Laboratory data

composition & method & solid solubility [per cm³] \\
\hline
SiC (P63mc, 6H, at above 2500 C, for Mn) & experiment & 3e+17 \\
Ge (for Au, 1073 K) & experiment & 3e+15 \\
GaAs (for Cd) & experiment & 5e+19 \\
Si (doped with 2e19 cm-3 As, for Mn, 1311 K) & experiment & 8.9e+14 \\